SiC (4H or 6H substrate, polytype not distinguished) | experimental | thermal conductivity 3.8 W/(cm K)
SiO2 (amorphous, fused quartz, approximate) | experimental | thermal conductivity 0.01 W/(cm K)
Al2O3 (alumina substrate material) | experimental | thermal conductivity 0.33 W/(cm K)
Mo (purity at least 99.9%, 1 K) | experimental | thermal conductivity 0.15 W/(cm K)
Fe (chemically pure, 293 K) | experimental | thermal conductivity 0.73 W/(cm K)
Mo (bcc, 1273 K) | experimental | thermal conductivity 1.1 W/(cm K)
Cu (high-purity, 300 K) | experimental | thermal conductivity 4 W/(cm K)
Fe (300 K) | experimental | thermal conductivity 0.83 W/(cm K)
Zn (purity at least 99.9%, 4 K) | experimental | thermal conductivity 70 W/(cm K)
Cr (1600 K) | experimental | thermal conductivity 0.56 W/(cm K)
PbTe (lattice part, 300 K) | experimental | thermal conductivity 0.02 W/(cm K)
Rh (4.2 K) | experimental | thermal conductivity 2.7 W/(cm K)